Laboratory data

## Cr3Ni2SiC (cubic, reaction layer in SiC/Ni-Cr diffusion bond)
Lab-measured results
unit cell: a = 10.631 Å

## CsIO3 (perovskite, distorted perovskite, multiple cell)
Lab-measured results
unit cell: a = 9.32 Å, b = 9.32 Å, c = 9.32 Å

## LaMg2 (Fd-3m, Cu2Mg type (C15))
Lab-measured results
unit cell: a = 8.77 Å

## Ho (P63/mmc, hcp, 298 K)
Lab-measured results
unit cell: a = 3.58 Å, c = 5.62 Å

## Fe0.25Pd0.75 (powder, atomically disordered, before deuterium exposure)
Lab-measured results
unit cell: a = 3.851 Å

## NiFeAlO4 (Fd-3m, spinel)
Lab-measured results
unit cell: a = 8.185 Å

## TbB4 (tetragonal MB4 type, 298 K)
Lab-measured results
unit cell: a = 7.119 Å, c = 4.029 Å

## CeS2 (orthorhombic)
Lab-measured results
unit cell: a = 8.103 Å, b = 16.221 Å, c = 4.093 Å